Researchers measured KFeCl3 (Pnma) and found that its Curie-Weiss temperature is 10 K.
When GdP (cubic) is measured, the Curie-Weiss temperature is -2 K.